Values from experiment

In the laboratory, CaWO4 (I41/a, at 589 nm, scheelite, greatest principal value) shows a refractive index of 1.9.

According to lab measurements, Li2BeSiO4 (at 589 nm, liberite, least principal value) has a refractive index of 1.6.

According to lab measurements, SiO2 (at 589 nm, low tridymite (monoclinic), greatest principal value) has a refractive index of 1.5.

According to lab measurements, CaAl2Si6O16(H2O)4 (at 589 nm, yugawaralite, least principal value) has a refractive index of 1.5.

According to lab measurements, Ca2(PO4)Cl (at 589 nm, chlor-spodiosite, least principal value) has a refractive index of 1.6.

According to lab measurements, InP (at 920 nm, at band gap wavelength) has a refractive index of 3.4.

According to lab measurements, Co3(AsO4)2(H2O)8 (C2/m, at 589 nm, erythrite, middle principal value) has a refractive index of 1.7.

According to lab measurements, CsClO4 (orthorhombic, least principal value) has a refractive index of 1.5.

According to lab measurements, SiC (at 435.8 nm, uniaxial polytype, not named, in the basal plane) has a refractive index of 2.7.

According to lab measurements, Ag3AsS3 (at 1064 nm, proustite, along c) has a refractive index of 2.6.

According to lab measurements, NaAlSi3O8 (P-1, at 589 nm, albite, natural, Ab 96.4 mol%, middle principal value) has a refractive index of 1.5.

In the laboratory, NH4UO2PO4(H2O)3 (at 589 nm, uramphite, in the basal plane) shows a refractive index of 1.6.